Laboratory data

HgS (pigment vermilion) by measurement -> band gap 2.0 eV
AlSb (F-43m, zincblende, conduction band minimum at X, 300 K) by measurement -> band gap 1.62 eV
SiC (alpha, indirect, optical absorption, 300 K) by measurement -> band gap 2.86 eV
SnO2 (direct but symmetry-forbidden, from optical data) by measurement -> band gap 3.6 eV
InSb (direct, 298 K) by measurement -> band gap 0.17 eV
ZnTe (bulk (large) crystals) by measurement -> band gap 2.2 eV
GaAs (n-type Si-doped substrate, band-gap emission peak, photoluminescence, 298 K) by measurement -> band gap 1.43 eV
InP (F-43m, zincblende) by measurement -> band gap 1.42 eV